[experimental] HgS (at 1600 nm, cinnabar, along c): refractive index = 2.9344
[experimental] As2S3 (at 671 nm, orpiment, middle principal value): refractive index = 2.72
[experimental] As4S4 (at 671 nm, realgar, greatest principal value): refractive index = 2.61
[experimental] KCl (at 10600 nm): refractive index = 1.457